Experimental results

composition, source, density [g/cm³]
Na2Fe(CN)5(NO)(H2O)2 (Pnnm), measured, 1.76
"ZnO (P63mc, wurtzite)", measured, 5.606
"Cu7Hg6 (kolymite, calculated from cell)", measured, 13.1
"Y4S3(Si2O7) (from X-ray cell, 100 K)", measured, 4.451
"Sr2(B5O8(OH))2B(OH)3(H2O) (Cc, veatchite, measured specific gravity)", measured, 2.66
NpF6 (given as specific gravity), measured, 5
NaAl11O17 (β-alumina), measured, 3.31
TlBr (100 K), measured, 7.6623